Values from experiment

Sr2MnO4 (I4/mmm, K2MgF4 type) by measurement -> unit cell a = 3.79 Å, c = 12.43 Å
PuB6 (Pm-3m, ThB6 type) by measurement -> unit cell a = 4.11 Å
TbB2 (AlB2 type) by measurement -> unit cell a = 3.29 Å, c = 3.88 Å
Sb2Se3 (orthorhombic, along b, 298 K) by measurement -> unit cell b = 3.97 Å
SbOCl by measurement -> unit cell a = 9.54 Å, b = 10.77 Å, c = 7.94 Å
Ni52Mn26Ga22 (Fm-3m, L2_1, austenite, above room temperature) by measurement -> unit cell a = 5.83 Å
BaIrO3 (I4/mcm, 3C tetragonal perovskite, synthesised at 25 GPa) by measurement -> unit cell a = 5.7 Å, c = 8.09 Å
VO1.86F0.14 (P42/mnm, rutile) by measurement -> unit cell a = 4.56 Å, c = 2.88 Å
Ga2S3 (β) by measurement -> unit cell a = 3.68 Å, c = 6.02 Å
As12In16Pd72 (P4/mmm, powder, TlAsPd5 type) by measurement -> unit cell a = 3.97 Å, c = 6.93 Å
(NH4)2PbFe(NO2)6 (J2_1 or related type) by measurement -> unit cell a = 10.39 Å
Fe2P (P-62m, Fe2P type) by measurement -> unit cell a = 5.87 Å, c = 3.46 Å
Ag0.93Cu1.07S (stromeyerite) by measurement -> unit cell a = 4.07 Å, b = 6.63 Å, c = 7.97 Å
NiAg(PO3)3 by measurement -> unit cell a = 13.85 Å, b = 10.71 Å, c = 9.87 Å
NbSn2 (CuMg2 type, orthorhombic) by measurement -> unit cell b = 9.86 Å
Y3CrS6 (orthorhombic) by measurement -> unit cell a = 13.18 Å, b = 16.41 Å, c = 3.74 Å
CuHgSBr (orthorhombic, 295 K) by measurement -> unit cell a = 10.04 Å, b = 18.34 Å, c = 4.12 Å
Bi2Te3 (R-3m, tetradymite type, 298 K) by measurement -> unit cell a = 4.38 Å, c = 30.49 Å
TiAl (P4/mmm, L1_0) by measurement -> unit cell c = 4.08 Å
SiO2 (alpha-quartz) by measurement -> unit cell a = 4.9 Å, c = 5.39 Å
RbCl (Fm-3m, NaCl structure, 293 K) by measurement -> unit cell a = 6.59 Å
Pb3(CO3)2(OH)2 (hexagonal) by measurement -> unit cell a = 9.11 Å
RuSr2GdCu2O8 (film, Ru-1212, triple perovskite, epitaxial film on SrTiO3, about 35% impurity phases) by measurement -> unit cell c = 11.54 Å
Tb2O3 (monoclinic B-type) by measurement -> unit cell a = 14.04 Å